Laboratory data

## PbS (Fm-3m, rock salt, cryogenic temperature)
Measured results
band gap: 0.29 eV

## Cu2ZnSiTe4 (I-42m, stannite, direct, 300 K)
Measured results
band gap: 1.47 eV

## Tl3VS4 (I-43m, cubic, photoconductivity)
Measured results
band gap: 1.76 eV

## AgBr
Measured results
band gap: 2.68 eV

## MnTe (F-43m, film, zincblende, approximate, s-p gap, optical reflectance, 10 K)
Measured results
band gap: 3.2 eV

## Gd2O3 (film, MBE film on GaAs)
Measured results
band gap: 5.8 eV

## CdTe (direct, 77 K)
Measured results
band gap: 1.58 eV

## TlSbSe2 (P21, monoclinic)
Measured results
band gap: 0.82 eV

## Ge2Sb2Te5 (film, metastable cubic, epitaxial on Si(111), ARPES and STM)
Measured results
band gap: 0.4 eV

## Cs2SnAs2S9 (orthorhombic)
Measured results
band gap: 1.98 eV

## InN (P63mc, wurtzite, direct, 300 K)
Measured results
band gap: 0.68 eV

## ZnO (P63mc, wurtzite, low temperature, transmission and reflectivity)
Measured results
band gap: 3.44 eV

## AlN (wurtzite, direct, 300 K)
Measured results
band gap: 6.2 eV

## Na0.5Bi1.5O2Cl
Measured results
band gap: 3.04 eV

## GaAs (direct, from absorption analysis, optical absorption, 290 K)
Measured results
band gap: 1.44 eV

## Te (trigonal, direct, light polarised parallel to c, exciton absorption, 10 K)
Measured results
band gap: 0.33 eV

## In0.5Ga0.5As0.009P0.991 (polycrystal, 1e+17 carriers per cm³, direct, n-type Te-doped, cathodoluminescence, 300 K)
Measured results
band gap: 1.88 eV

## GaAs (F-43m, zincblende, direct, low temperature, optical spectra)
Measured results
band gap: 1.52 eV

## CeRu4P12 (filled skutterudite, electrical resistivity)
Measured results
band gap: 0.09 eV

## AgInTe2 (I-42d, chalcopyrite)
Measured results
band gap: 1.0 eV

## AlAs (indirect, Γ-X)
Measured results
band gap: 2.23 eV

## GaN (cubic, 300 K)
Measured results
band gap: 3.23 eV

## GaAs (F-43m, zincblende, low temperature, from exciton spectra)
Measured results
band gap: 1.52 eV

## Ag2O (direct, approximate)
Measured results
band gap: 1.4 eV